Experimental results

Q: What thermal conductivity has been measured for Ho (along c, 80 K)?
A: 17 W/(m K).

Task: give the experimental result for Al2O3 (ceramic, 99.5% pure, density 3.86 g/cm3, 298 K).
Answer: thermal conductivity 29 W/(m K)

Q: What thermal conductivity has been measured for Hf0.75Zr0.25NiSn0.975Sb0.025 (half-Heusler, 298 K)?
A: 7.1 W/(m K).

Q: What thermal conductivity has been measured for AlN (ceramic, 98% purity)?
A: 200 W/(m K).

Q: What thermal conductivity has been measured for InSe (γ, along c)?
A: 0.76 W/(m K).

Q: What thermal conductivity has been measured for BeO?
A: 220 W/(m K).

Q: What thermal conductivity has been measured for W (800 K)?
A: 122 W/(m K).

Task: give the experimental result for TlInTe2 (I4/mcm, TlSe type).
Answer: thermal conductivity 0.5 W/(m K)